Laboratory data

Task: give the experimental result for Ni (adiabatic).
Answer: bulk modulus 186 GPa

Q: What bulk modulus has been measured for N (cubic gauche (cg-N))?
A: 300 GPa.

Task: give the experimental result for Na3OBr (cubic).
Answer: bulk modulus 59 GPa

Task: give the experimental result for Y2O3 (Ia-3, cubic).
Answer: bulk modulus 145 GPa